Reported measurements

compound & method & Curie temperature [K] \\
\hline
Fe2Cr0.99Mn0.01Al (B2 type, disordered) & experiment & 355 \\
Yb3Fe5O12 (garnet) & experiment & 548 \\
GaFeO3 (Pna21, orthorhombic, Fe/Ga site disorder) & experiment & 225 \\
EuS (bulk) & experiment & 16.6 \\